Laboratory data

compound	diffusion prefactor D0 (lab-measured) [cm²/s]
Ge (for Al, 827 to 1178 K)	1000
GaAs (for Fe, 1023 to 1323 K)	0.0022
Ti (polycrystal, α, for O, 573 to 1223 K)	0.45
Fe0.9309Si0.0691 (14C tracer, for C, 773 to 1073 K)	2.2
Si (intrinsic diffusion, for Sb)	0.214
Au (for Au)	0.117
Ag (protium, absence of trapping, for H)	0.009
Co0.543Ga0.457 (polycrystal, for Co, 1250 to 1340 K)	2000